Values from experiment

## MoO3 (3d5/2, approximate, referenced to C 1s = 284.6 eV, for Mo)
Measured results
core-level binding energy: 232.2 eV

## Yb (4d3/2, for Yb)
Measured results
core-level binding energy: 190.8 eV

## SnSe2 (Se 3d, clean surface, for Se)
Measured results
core-level binding energy: 53.7 eV

## Na2Fe(NO)(CN)5(H2O)2 (N 1s, CN group, for N)
Measured results
core-level binding energy: 398.7 eV

## LaNi5 (P6/mmm, CaCu5 type, 3d5/2, relative to Fermi level, for La)
Measured results
core-level binding energy: 836 eV

## Bi (O3 (5p3/2), for Bi)
Measured results
core-level binding energy: 93 eV

## Al (2p, clean foil surface, for Al)
Measured results
core-level binding energy: 72.4 eV

## NiO (2p3/2, Ni3+ component, slightly Ni-deficient NiO, for Ni)
Measured results
core-level binding energy: 855.5 eV

## Bi (4f7/2, for Bi)
Measured results
core-level binding energy: 156.9 eV

## Ca (film, 2p1/2, metallic Ca film on SiO2, for Ca)
Measured results
core-level binding energy: 350.2 eV

## La2CuO4 (polycrystal, 1s, relative to Fermi level, approximate, for O)
Measured results
core-level binding energy: 528 eV

## Ag (film, 3d5/2, in plasma-sprayed Ag/Al coating on wood, for Ag)
Measured results
core-level binding energy: 367.9 eV

## Al (L1 (2s), for Al)
Measured results
core-level binding energy: 118 eV

## TiO2 (film, 2p, raw data, oxide on Ti-Al-N film after short oxidation, for Ti)
Measured results
core-level binding energy: 458.6 eV

## Mo2C (1s, for C)
Measured results
core-level binding energy: 283.85 eV

## La (5p3/2, for La)
Measured results
core-level binding energy: 16.8 eV

## C (graphite, C 1s, referenced to hydrocarbon C 1s at 285.0 eV, for C)
Measured results
core-level binding energy: 284.7 eV

## Re (4p1/2, for Re)
Measured results
core-level binding energy: 518.7 eV

## TiO2 (O 1s, O bound to Ti, for O)
Measured results
core-level binding energy: 530 eV

## Ra (5p1/2, for Ra)
Measured results
core-level binding energy: 200 eV

## NaI (2p, for Na)
Measured results
core-level binding energy: 28.3 eV

## Ni0.5Mg0.5Fe2O4 (spinel, 2p3/2, for Fe)
Measured results
core-level binding energy: 712.9 eV

## K3Co(CN)6 (2p3/2, for Co)
Measured results
core-level binding energy: 782 eV

## Ti (film, 2p3/2, metallic Ti in Ti-Fe multilayer surface, for Ti)
Measured results
core-level binding energy: 453.5 eV

## NaAlSi2O6(H2O) (analcime, 1s, Si/Al 1.8, for O)
Measured results
core-level binding energy: 531.45 eV

## Tm (4f, 2L17/2 final state, vs Fermi level, for Tm)
Measured results
core-level binding energy: 10.1 eV

## Na2S2O3 (1s, for Na)
Measured results
core-level binding energy: 1071.4 eV

## Cu2O (film, 2p3/2, MOCVD film, for Cu)
Measured results
core-level binding energy: 932.7 eV

## K2SiF6 (3p, charging-corrected, relative to vacuum, for K)
Measured results
core-level binding energy: 22.9 eV

## Co (3p3/2, relative to Fermi level, for Co)
Measured results
core-level binding energy: 58.9 eV

## Tl (4p1/2, for Tl)
Measured results
core-level binding energy: 720 eV

## Pr (N4,5, for Pr)
Measured results
core-level binding energy: 114 eV